For ZrSiO₄, the band gap is 6.5 eV. Take the band gap of Li₂ZrTeO₆ to be 4.06 eV. For Pd₂ZrAl, the band gap is zero. ZrO₂ has a band gap of around 5.8 eV.